## GaAs
Experimental results
unit cell: a = 5.648 Å